URhGa is metallic, so its band gap is 0 eV.

RhAsSb is a narrow-gap material whose band gap is approximately 0.4 eV.

B2LaRh3 has no band gap: it is a metal.

The valence and conduction bands of Rh2S3 are separated by approximately 0.8 eV.